Values from experiment

CsNO3 (at 0.5 MHz, in the basal plane, 298 K) by measurement -> static permittivity 9.4